Laboratory data

Q: What unit cell has been measured for UTe3O9 (Pa-3, cliffordite)?
A: a = 11.34 Å.

Task: give the experimental result for Mg (P63/mmc, polycrystal, hcp, minor phase in as-cast Mg-Ni-Cu(-Y) alloy).
Answer: unit cell a = 3.21 Å